Reported measurements

composition	unit cell (experimental)
Yb5As3 (P63/mcm, powder, Mn5Si3 type, As-rich composition)	a = 8.445 Å, c = 6.618 Å